Reported measurements

Mo (heat of sublimation at 0 K, 0 K) by measurement -> cohesive energy 650 kJ/mol
Y (atomisation enthalpy at 25 C, 298 K) by measurement -> cohesive energy 424.7 kJ/mol
Ge (enthalpy of atomisation of the solid metal) by measurement -> cohesive energy 372 kJ/mol
Ti (heat of sublimation at 0 K, 0 K) by measurement -> cohesive energy 472 kJ/mol
Tl (enthalpy of atomization) by measurement -> cohesive energy 186 kJ/mol
Li (standard enthalpy of atomisation) by measurement -> cohesive energy 159 kJ/mol
Nb (standard enthalpy of atomization) by measurement -> cohesive energy 721.3 kJ/mol
Sb (enthalpy of atomisation at 298.15 K, 298 K) by measurement -> cohesive energy 265 kJ/mol